Measured properties

MnFe2O4 (Fd-3m, jacobsite (spinel)) by measurement -> density 5.1 g/cm³
Mg3Si4O10(OH)2 (talc) by measurement -> density 2.8 g/cm³
Al2O3 (R-3c, corundum, ruby, natural gem) by measurement -> density 4 g/cm³
As (α (metallic, rhombohedral)) by measurement -> density 5.7 g/cm³
LiAlSi2O6 (β-spodumene (keatite structure)) by measurement -> density 2.4 g/cm³
Ca2Co(AsO4)2(H2O)2 (β-roselite, measured specific gravity) by measurement -> density 3.7 g/cm³
CeC2 by measurement -> density 5.5 g/cm³
Ca2SiO4 (belite) by measurement -> density 3.3 g/cm³
Sm2S3 by measurement -> density 5.9 g/cm³
P (P4 molecular solid, 298 K) by measurement -> density 1.8 g/cm³
ZnSe (cubic) by measurement -> density 5.3 g/cm³
Ba2Fe30O46 (X-type hexaferrite) by measurement -> density 5.3 g/cm³